Reported measurements

Ni (Fm-3m, fcc, 293 K) | measured | thermal conductivity 91.7 W/(m K)
Be (273 to 373 K) | measured | thermal conductivity 221.75 W/(m K)
KGd(WO4)2 (monoclinic, along a) | measured | thermal conductivity 2.6 W/(m K)
In0.914Pb0.086 (approximate value, 194 K) | measured | thermal conductivity 41 W/(m K)
TiO2 (ceramic, 0% porosity, 1473 K) | measured | thermal conductivity 3.3 W/(m K)
Ti (273 to 373 K) | measured | thermal conductivity 17.029 W/(m K)
Cr2AlC (211 MAX phase, lattice part, electronic part subtracted via Wiedemann-Franz, 300 K) | measured | thermal conductivity 9 W/(m K)
PuC (473 K) | measured | thermal conductivity 9.62 W/(m K)
Zn (commercial purity, typical) | measured | thermal conductivity 107 W/(m K)
AlN (amorphous, film, 100 nm sputtered film, in-plane, converted from thermal diffusivity, 298 K) | measured | thermal conductivity 5.6 W/(m K)
MoS2 (bulk, approximate value, along c, 298 K) | measured | thermal conductivity 4.75 W/(m K)
H2O (ice, 178 K) | measured | thermal conductivity 3.954 W/(m K)
(SnS)1.2(Cu0.02Ti0.98S2)2 (misfit layered, lattice part, in the basal plane, 720 K) | measured | thermal conductivity 0.6 W/(m K)
SiC (6H, semi-insulating, in the basal plane, 600 K) | measured | thermal conductivity 140 W/(m K)
Nb2AlC (211 MAX phase, 1300 K) | measured | thermal conductivity 27 W/(m K)
SiC (alpha, 75 K) | measured | thermal conductivity 2797 W/(m K)
ThO2 (ceramic) | measured | thermal conductivity 9.21 W/(m K)
Cu (oxygen-free high-conductivity copper, 99.99+%, 298 K) | measured | thermal conductivity 399 W/(m K)
MgO (Fm-3m, rocksalt) | measured | thermal conductivity 41 W/(m K)
Ta (bcc, 293 K) | measured | thermal conductivity 54.4 W/(m K)
Al2O3 (single crystal or low-porosity sintered, 1273 K) | measured | thermal conductivity 6.28 W/(m K)
InP (F-43m, sphalerite, 300 K) | measured | thermal conductivity 80 W/(m K)
Pt0.950Au0.050 (composition converted from wt%) | measured | thermal conductivity 43 W/(m K)
Er3Ga5O12 (garnet, 300 K) | measured | thermal conductivity 7 W/(m K)